{"formula": "NH4Pt(NH3)Cl3 (middle principal value)", "source": "lab-measured", "refractive index": 1.662}
{"formula": "NaCa2Mg5Si7AlO22F2 (at 589 nm, fluor-edenite, monoclinic amphibole, middle principal value)", "source": "lab-measured", "refractive index": 1.617}
{"formula": "Ca2SiB5O9(OH)5 (at 589 nm, howlite, middle principal value)", "source": "lab-measured", "refractive index": 1.598}
{"formula": "Cu (Fm-3m, at 500 nm, fcc)", "source": "lab-measured", "refractive index": 1.1}
{"formula": "HIO3 (P212121, at 589 nm, biaxial crystal)", "source": "lab-measured", "refractive index": 1.95}
{"formula": "NaBr (Fm-3m, rocksalt)", "source": "lab-measured", "refractive index": 1.62}
{"formula": "NaLaSiO4 (at 589 nm, hexagonal, along c)", "source": "lab-measured", "refractive index": 1.84}
{"formula": "KH2PO4 (at 1000 nm, along c)", "source": "lab-measured", "refractive index": 1.47}
{"formula": "Ru (at 633 nm, along c)", "source": "lab-measured", "refractive index": 4.17}
{"formula": "CsSm(SO4)2(H2O)4 (P21/c, at 435 nm, least principal value)", "source": "lab-measured", "refractive index": 1.54}
{"formula": "YVO4 (at 532 nm, tetragonal, Nd-doped laser crystal, along c)", "source": "lab-measured", "refractive index": 2.256}
{"formula": "MnS (P63mc, at 589 nm, wurtzite, mean over directions)", "source": "lab-measured", "refractive index": 2.45}
{"formula": "LiNbO3 (at 530 nm, in the basal plane)", "source": "lab-measured", "refractive index": 2.3}
{"formula": "Nd2Ti2O7 (at 526.5 nm, monoclinic, along a)", "source": "lab-measured", "refractive index": 2.15}
{"formula": "AsS (at 589.6 nm, realgar)", "source": "lab-measured", "refractive index": 2.68}
{"formula": "Ge (Fd-3m, diamond, 300 K)", "source": "lab-measured", "refractive index": 3.97}
{"formula": "Sr0.61Ba0.39Nb2O6 (at 514 nm, tungsten bronze, in the basal plane, 298 K)", "source": "lab-measured", "refractive index": 2.37}
{"formula": "Sb2S3 (film, at 5000 nm, evaporated film)", "source": "lab-measured", "refractive index": 2.57}
{"formula": "Zn (at 630 nm, bulk metal)", "source": "lab-measured", "refractive index": 2.36}
{"formula": "TmCl3(H2O)6 (at 589.3 nm, monoclinic, least principal value)", "source": "lab-measured", "refractive index": 1.574}
{"formula": "Be2(OH)(BO3) (at 589 nm, hambergite, middle principal value)", "source": "lab-measured", "refractive index": 1.59}
{"formula": "NaBa2(NbO3)5 (at 589 nm, greatest principal value)", "source": "lab-measured", "refractive index": 2.3389}
{"formula": "CaTiSiO5 (C2/c, at 589 nm, titanite, least principal value)", "source": "lab-measured", "refractive index": 1.86}
{"formula": "CaF2 (Fm-3m, at 768.19 nm, fluorite, synthetic crystal)", "source": "lab-measured", "refractive index": 1.4309}